Values from experiment

## CuInGeS4 (tetragonal, calculated from lattice parameters)
Measured results
density: 4.0777 g/cm³

## Ca (initial density of shock samples)
Measured results
density: 1.547 g/cm³

## Mg2Al4Si5O18 (ceramic, cordierite, intrinsic density, excluding pores)
Measured results
density: 2.51 g/cm³

## NaAlSi3O8 (P-1, low albite, calculated from X-ray cell)
Measured results
density: 2.62 g/cm³

## Ni2P (hexagonal)
Measured results
density: 7.2 g/cm³

## MnS2 (Pa-3, pyrite, 301 K)
Measured results
density: 3.4816 g/cm³

## BN (amorphous)
Measured results
density: 1.74 g/cm³

## Re (923 K)
Measured results
density: 20.761 g/cm³

## Al(OH)3 (gibbsite, from specific gravity of mineral)
Measured results
density: 2.4 g/cm³

## K2B(CN)3 (orthorhombic, calculated from X-ray cell, 150 K)
Measured results
density: 1.749 g/cm³

## MgO (300 K)
Measured results
density: 3.587 g/cm³

## Sb2S3
Measured results
density: 4.562 g/cm³